What is the band gap of CsCdInTe₃? It is around 1.78 eV.

Cesium magnesium iodide (CsMgI₃) has a wider band gap (4.8 eV) than Cs₄GeP₄S₁₂ (3.1 eV).

Cs₂CdGe₃Se₈ has a band gap of about 2.49 eV.